Laboratory data

- CaF2 (Fm-3m, fluorite, 295.5 K): Grüneisen parameter (experimental) 1.7
- Pd (Fm-3m, fcc): Grüneisen parameter (experimental) 2.5
- Mg2SiO4 (forsterite, principal value, approximate, along a, 300 K): Grüneisen parameter (experimental) 1.2
- Zr (high-temperature harmonic limit, corrected to fixed volume): Grüneisen parameter (experimental) 0.9